Researchers measured Li (at 2296 nm) and found that its extinction coefficient is 12.6.
When Ni (at 990 nm) is measured, the extinction coefficient is 5.
When Zn (at 1650 nm, along c) is measured, the extinction coefficient is 7.5619.
When Al (at 1500 nm, 298 K) is measured, the extinction coefficient is 15.4.
When Ag (film, at 650 nm) is measured, the extinction coefficient is 4.2.
When Cu (at 484 nm, 298 K) is measured, the extinction coefficient is 2.6.
Researchers measured GaSb (at 10000 nm) and found that its extinction coefficient is 0.00926.
When Au (film, at 633 nm) is measured, the extinction coefficient is 3.4.
When Cu (at 480 nm, 298 K) is measured, the extinction coefficient is 2.5.
Researchers measured InP (at 619.9 nm, 245 K) and found that its extinction coefficient is 0.41194.
Researchers measured Al2O3 (at 83.5 nm) and found that its extinction coefficient is 0.98.
Researchers measured Cu (at 500 nm) and found that its extinction coefficient is 2.78.
Researchers measured Al (at 1060 nm) and found that its extinction coefficient is 10.
When PbSe (at 25000 nm) is measured, the extinction coefficient is 0.0177.
Researchers measured CoSi2 (Fm-3m, at 258 nm, fluorite) and found that its extinction coefficient is 2.402.
When Pt (at 633 nm) is measured, the extinction coefficient is 4.17.
Researchers measured Si (film, at 10000 nm, polycrystalline, P-implanted 1.0e14 cm-2, annealed, 298 K) and found that its extinction coefficient is 0.00348.
When VO2 (at 1550 nm, semiconducting (insulating) phase) is measured, the extinction coefficient is 0.3.
Researchers measured InSb (at 1060 nm, 298 K) and found that its extinction coefficient is 0.3.
When Au (at 632.8 nm) is measured, the extinction coefficient is 3.19.
When Ge (film, at 632.8 nm, evaporated) is measured, the extinction coefficient is 0.85.
When Cu (at 193 nm) is measured, the extinction coefficient is 1.4.
Researchers measured InP (at 310 nm, 300 K) and found that its extinction coefficient is 1.761.
When Si (at 354.2 nm) is measured, the extinction coefficient is 3.014.